Q: What refractive index has been measured for LiI (6Li isotope, Eu-doped, at 470-485 nm)?
A: 1.96.

Task: give the experimental result for NH4B5O7(OH)2(H2O) (P21/c, at 589 nm, larderellite, least principal value).
Answer: refractive index 1.493

Q: What refractive index has been measured for SrSO4 (at 589 nm, celestite)?
A: 1.6237.

Task: give the experimental result for K3NaFeCl6 (at 589 nm, rinneite, along c).
Answer: refractive index 1.5894